According to lab measurements, BN (ceramic, hexagonal, sintered) has a density of 2.27 g/cm³.
In the laboratory, ZnSe (F-43m, zincblende) shows a density of 5.27 g/cm³.
According to lab measurements, CeSr(CO3)2(OH)(H2O) (Pnma, ancylite-(Ce)) has a density of 4.15 g/cm³.
According to lab measurements, Zn3N2 (cubic, 298 K) has a density of 6.22 g/cm³.